- HoOCl (P4/nmm, PbFCl type, for Ho-O): bond length (lab-measured) 2.247 Å
- K2Zn(N3)4 (Pbca, for N-N): bond length (lab-measured) 1.18 Å
- Ba2EuIrO6 (P63/mmc, 6-layer perovskite, Eu2 site, isolated EuO6 octahedra, for Eu-O): bond length (lab-measured) 2.219 Å
- InSb (four-coordinate structure, for In-Sb): bond length (lab-measured) 2.81 Å